composition	elastic constant C12 (measured) [GPa]
PbTe (altaite, 298 K)	7.7
NaClO3 (cubic, 298 K)	14.2
Th (adiabatic, 298 K)	48.9
NaNO3 (nitratine, 298 K)	18.9
TlBr (180 K)	16.46
BaO (298 K)	45
PbF2 (Fm-3m, fluorite)	47.2
CsI (Pm-3m, CsCl type, 298 K)	6.7
KF (cubic, 298 K)	15
GaAs (F-43m, zincblende, 77 K)	56.6
NaCl (450 K)	13.5
NaMgF3 (orthorhombic perovskite, 298 K)	49.5